Values from experiment

Measurements on Cd (hexagonal, 293 K) yield a resistivity of 7.5 μΩ cm. By experiment, one obtains for Fe (298 K) a resistivity of 10.4 μΩ cm.